Pb2O(SO4) (C2/m, lanarkite, shortest S-O, for S-O) by measurement -> bond length 1.4 Å
RbF (for Rb-F) by measurement -> bond length 2.8 Å
Zn3(BO3)2 (C2/c, monoclinic, Zn(1)-O(2), for Zn-O) by measurement -> bond length 1.9 Å
ThS2 (Pnma, PbCl2 type, average over nine S neighbours, for Th-S) by measurement -> bond length 3 Å
Ar (solid, for Ar-Ar, 4 K) by measurement -> bond length 3.8 Å
Na4Zr2(SiO4)3 (R-3c, octahedral Na(1) site, for Na-O) by measurement -> bond length 2.5 Å
Mo6Te8 (R-3, Chevrel phase, average of two intracluster distances, for Mo-Mo) by measurement -> bond length 2.7 Å
TiO2 (I41/amd, anatase, mean over coordination polyhedron, for Ti-O) by measurement -> bond length 1.9 Å